Consider copper tantalum sulfide (Cu3TaS4), which has a band gap of 2.75 eV.

Copper thiochromite (CuCr2S4) has a band gap of 0 eV. It is a metal.